composition	unit cell (experimental)
CeFe7.04Mn4.96 (I4/mmm, ThMn12 type)	a = 8.506 Å, c = 4.747 Å